Experimental results

Experiment gives LiI a bulk modulus of 17.1 GPa.
Experiment gives NaCl (halite) a bulk modulus of 23 GPa.
Experiments find that NaBr (Fm-3m, rock salt, adiabatic, from single-crystal elastic constants, 298 K) has a bulk modulus of 20.21 GPa.
Experiment gives Ti2AlC (MAX phase) a bulk modulus of 144 GPa.
Experiment gives NbC (initial value from lattice parameter compression, shock-based marker pressure scale) a bulk modulus of 307 GPa.
Experiment gives Fe2SiO4 (Pnma, fayalite, adiabatic, Hashin-Shtrikman average of single-crystal moduli, 500 K) a bulk modulus of 132 GPa.
Experiments find that Zr0.92Y0.16O2.08 (Fm-3m, fluorite, adiabatic, 298 K) has a bulk modulus of 196.7 GPa.
Experiment gives Sn3N4 (Fd-3m, γ, spinel) a bulk modulus of 149 GPa.
Experiments find that Rb (Im-3m, bcc) has a bulk modulus of 2.92 GPa.
Experiment gives Ni (fcc) a bulk modulus of 186 GPa.
Experiment gives PbO (massicot (β-PbO), isothermal, 298 K) a bulk modulus of 23 GPa.
Experiment gives CaO (Fm-3m, lime, isothermal, 298 K) a bulk modulus of 111 GPa.
Experiments find that MgSiO3 (orthorhombic perovskite, isothermal, Birch-Murnaghan fit with K' fixed at 4, 298 K) has a bulk modulus of 258 GPa.
Experiments find that Cu (Fm-3m, fcc, Birch-Murnaghan fit without a pressure-derivative term, data to 8 GPa, 300 K) has a bulk modulus of 140 GPa.
Experiments find that KAlSi3O8 (microcline) has a bulk modulus of 60 GPa.
Experiments find that Pr (α, dhcp) has a bulk modulus of 28.8 GPa.
Experiment gives GaAs (300 K) a bulk modulus of 75.2 GPa.
Experiments find that Ge (from single-crystal elastic constants, 298 K) has a bulk modulus of 74.9 GPa.
Experiment gives Cu0.9541Zn0.0459 (from single-crystal elastic constants, 298 K) a bulk modulus of 133.9 GPa.
Experiment gives CdS a bulk modulus of 62 GPa.
Experiment gives Eu2O3 a bulk modulus of 147 GPa.
Experiment gives Re (P63/mmc, hcp) a bulk modulus of 340 GPa.
Experiments find that Fe3C (Pnma, cementite, orthorhombic, from 0-73 GPa compression fit, 300 K) has a bulk modulus of 175 GPa.
Experiments find that GdBa2Cu3O7 (oxygen content 7-delta, 150 K) has a bulk modulus of 160 GPa.